According to lab measurements, Ta has a Vickers hardness of 90 kgf/mm².

According to lab measurements, Pu (polycrystal, alpha, approximate typical value, 298 K) has a Vickers hardness of 290 kgf/mm².

According to lab measurements, Mo0.829Ta0.171 (77 K) has a Vickers hardness of 524 kgf/mm².

In the laboratory, Zr0.8Lu0.2O1.9 (Fm-3m, polycrystal, cubic fluorite, arc-melted, 50 g load, nominal composition) shows a Vickers hardness of 1450 kgf/mm².

According to lab measurements, TiN (film) has a Vickers hardness of 2550 kgf/mm².

In the laboratory, Ta (polycrystal, 298 K) shows a Vickers hardness of 150 kgf/mm².

In the laboratory, NbN (microhardness) shows a Vickers hardness of 1400 kgf/mm².

In the laboratory, Nb (electron beam melted, high purity) shows a Vickers hardness of 52 kgf/mm².

According to lab measurements, Al (pure, annealed) has a Vickers hardness of 20 kgf/mm².

According to lab measurements, AgCuS (stromeyerite, natural mineral, mean) has a Vickers hardness of 41 kgf/mm².

According to lab measurements, Au (native metal, 100 g load) has a Vickers hardness of 51 kgf/mm².

In the laboratory, NbB (TaB type) shows a Vickers hardness of 2195 kgf/mm².

According to lab measurements, BN (F-43m, cubic, microhardness) has a Vickers hardness of 7300 kgf/mm².

According to lab measurements, Al2SiO4F2 (topaz) has a Vickers hardness of 1567 kgf/mm².

According to lab measurements, Al4Cu9 (body-centred cubic, HV0.01) has a Vickers hardness of 636 kgf/mm².

According to lab measurements, NiTe2 (melonite, 30 g load, mean, natural coarse crystals) has a Vickers hardness of 49.3 kgf/mm².

According to lab measurements, Mg2Ca (293 K) has a Vickers hardness of 149 kgf/mm².

According to lab measurements, Ir (Fm-3m, fcc, annealed; reported values vary) has a Vickers hardness of 220 kgf/mm².

In the laboratory, Al2O3 shows a Vickers hardness of 2070 kgf/mm².

According to lab measurements, B4C (HV1, typical mean value) has a Vickers hardness of 3700 kgf/mm².

According to lab measurements, Mn3Cu0.5Ge0.5N (antiperovskite) has a Vickers hardness of 600 kgf/mm².

According to lab measurements, Co2Al5 has a Vickers hardness of 820 kgf/mm².

In the laboratory, W (polycrystal, 100 g load, electron beam melted) shows a Vickers hardness of 397 kgf/mm².

According to lab measurements, Ni76Al18Mn6 (Pm-3m, polycrystal, L12 (γ'), rapidly quenched from melt, as-quenched) has a Vickers hardness of 250 kgf/mm².